composition & method & melting point [°C] \\
\hline
Ar (solid, at 1 atm) & experiment & -190 \\
Zr5Si3 (hexagonal) & experiment & 2150 \\
Ca2Fe2O5 (Pnma, srebrodolskite) & experiment & 1450 \\
Mn2Si & experiment & 1315 \\
Si3Br8 & experiment & 43.3 \\
Sm2GeTe4 (incongruent) & experiment & 730 \\
Ni (approximate) & experiment & 1450 \\
MgO & experiment & 2825 \\
CdF2 (Fm-3m, fluorite) & experiment & 1050 \\
Al2O3 (R-3c, ceramic, α, corundum, approximate, technical ceramic) & experiment & 2040 \\
RbTiOPO4 (orthorhombic, approximate) & experiment & 1000 \\
TiAg (γTiCu type, incongruent, peritectic) & experiment & 1020 \\